[measured] (NH4)4HPMo11CoO39 (powder, monoclinic): monoclinic angle β = 98 °